Laboratory data

TaC | lab-measured | melting point 4220 K
Al2TiO5 | lab-measured | melting point 2130 K
SrZrO3 (approximate) | lab-measured | melting point 3120 K
Au (fcc) | lab-measured | melting point 1340 K
As2Te3 (monoclinic) | lab-measured | melting point 658 K
Al23O27N5 (ceramic, ALON, cubic) | lab-measured | melting point 2440 K
Ti3O5 (anosovite) | lab-measured | melting point 1990 K
Na3AlF6 (monoclinic) | lab-measured | melting point 1300 K
Cu2GeSe3 (melting or peritectic decomposition) | lab-measured | melting point 1060 K
CuNa2P2O7 (congruent) | lab-measured | melting point 922 K
CuInTe2 | lab-measured | melting point 1050 K
In2O3 | lab-measured | melting point 2180 K
H2O (ice, at 1 atm) | lab-measured | melting point 273 K
Tc (P63/mmc, hcp) | lab-measured | melting point 2450 K
Tl (I) | lab-measured | melting point 577 K
Na | lab-measured | melting point 371 K
Ba3Si5O13 (incongruent) | lab-measured | melting point 1700 K
ZnSe | lab-measured | melting point 1800 K
SiH4 (I) | lab-measured | melting point 88 K
AgAlSe2 (I-42d, chalcopyrite) | lab-measured | melting point 1220 K
Tc | lab-measured | melting point 2440 K
MnAs | lab-measured | melting point 1210 K
Te | lab-measured | melting point 723 K
FeBr2 (crystal II) | lab-measured | melting point 964 K